Experimental results

Task: give the experimental result for Al2O3 (at theoretical density, 873 K).
Answer: thermal conductivity 9.1 W/(m K)